| compound | static permittivity, measured |
|---|---|
| RbBr (Fm-3m, NaCl structure, 300 K) | 4.87 |